{"formula": "InP (with Ge)", "source": "experimental", "size of the valence band offset [eV]": 0.64}
{"formula": "Ga0.53In0.47P ((001) face, with GaAs, 298 K)", "source": "experimental", "size of the valence band offset [eV]": 0.304}
{"formula": "ZrO2 (with Si, Si's edge is higher)", "source": "experimental", "size of the valence band offset [eV]": 3.1}
{"formula": "TiO2 (film, oxidised Ti film, with Al0.33Ga0.67N, Al0.33Ga0.67N's edge is higher)", "source": "experimental", "size of the valence band offset [eV]": 0.01}
{"formula": "SiO2 (amorphous, film, approximate, with Si, Si's edge is higher)", "source": "experimental", "size of the valence band offset [eV]": 4.8}
{"formula": "HfO2 (film, MOCVD film, with Ge, Ge's edge is higher)", "source": "experimental", "size of the valence band offset [eV]": 3}
{"formula": "ZnO (with CdS, CdS's edge is higher)", "source": "experimental", "size of the valence band offset [eV]": 0.96}
{"formula": "Al2O3 (amorphous, film, ALD film on H-terminated polycrystalline diamond, with C, C's edge is higher)", "source": "experimental", "size of the valence band offset [eV]": 3.28}
{"formula": "ZnSe (film, (001) face, Ga-rich interface, Ga/As XPS intensity ratio 1.5, with GaAs)", "source": "experimental", "size of the valence band offset [eV]": 1}
{"formula": "ZnSe ((110) face, ZnSe grown on GaAs at 300 C, with GaAs)", "source": "experimental", "size of the valence band offset [eV]": 0.96}
{"formula": "InP (with In0.53Ga0.47As)", "source": "experimental", "size of the valence band offset [eV]": 0.34}
{"formula": "GaN (on 6H-SiC, type-II, with SiC)", "source": "experimental", "size of the valence band offset [eV]": 1.02}